Measured properties

Measurements on SiO2 (amorphous, fused silica) yield a transverse speed of sound of 3.75 km/s.

Measurements on Mg1.7Fe0.22SiH0.16O4 (Fd-3m, hydrous ringwoodite (γ), isotropic aggregate average) yield a transverse speed of sound of 5.31 km/s.

By experiment, one obtains for Be3Al2Si6O18 (P6/mcc, beryl, sample of density 2.724 g/cm3, Hill average from single-crystal elastic constants, 298 K) a transverse speed of sound of 5.377 km/s.

By experiment, one obtains for NaF (along [100]) a transverse speed of sound of 3.28 km/s.

By experiment, one obtains for Cu (cubic, 0 K) a transverse speed of sound of 2.337 km/s.

Measurements on Na0.62WO3 (cubic, Hill average of single-crystal elastic constants, 508 K) yield a transverse speed of sound of 4.113 km/s.

By experiment, one obtains for CdS (P63mc, wurtzite, piezoelectrically active TA mode, in the basal plane) a transverse speed of sound of 1.76 km/s.

By experiment, one obtains for Sr(NO3)2 (cubic, polarised along [1-10], along [110], 298 K) a transverse speed of sound of 2.07 km/s.

Measurements on MgAl5.2O8.8 (Fd-3m, spinel, displacement in (001) plane, along [001]) yield a transverse speed of sound of 6.598 km/s.

Measurements on Ca10Mg2Al4Si9O34(OH)4 (idocrase) yield a transverse speed of sound of 4.02 km/s.

Measurements on Ca5(PO4)3F (fluorapatite, isotropic polycrystalline average) yield a transverse speed of sound of 3.81 km/s.

Measurements on PbF2 (Fm-3m, fluorite, Hill average of single-crystal constants, 300 K) yield a transverse speed of sound of 1.717 km/s.

Measurements on NH4H2PO4 (tetragonal, along [100]) yield a transverse speed of sound of 1.83 km/s.

By experiment, one obtains for W (isotropic average from single-crystal elastic constants, 673 K) a transverse speed of sound of 2.834 km/s.

By experiment, one obtains for AlPO4 (α-quartz type, Hill average from single-crystal constants, 298 K) a transverse speed of sound of 3.55 km/s.

Measurements on CdTe (F-43m, zincblende, along [111]) yield a transverse speed of sound of 1.45 km/s.

By experiment, one obtains for Mg0.85Fe0.15SiO3 (orthopyroxene, displacement along [100], along [001]) a transverse speed of sound of 4.791 km/s.

Measurements on SrF2 (Fm-3m, fluorite, Hill average of single-crystal constants, 295 K) yield a transverse speed of sound of 2.856 km/s.

Measurements on Mg2SiO4 (Pnma, olivine, 298 K) yield a transverse speed of sound of 4.95 km/s.

By experiment, one obtains for Co2SnO4 (Fd-3m, polycrystal, spinel) a transverse speed of sound of 3.42 km/s.

Measurements on CaMoO4 (tetragonal, Hill average of single-crystal constants, adiabatic, 298 K) yield a transverse speed of sound of 3.066 km/s.

By experiment, one obtains for AlN (along [100]) a transverse speed of sound of 6.09 km/s.

Measurements on KI (polarized along [1-10], along [110], 293 K) yield a transverse speed of sound of 1.89 km/s.

Measurements on ZnO (hexagonal, piezoelectrically stiffened (constant D), along a) yield a transverse speed of sound of 2.72 km/s.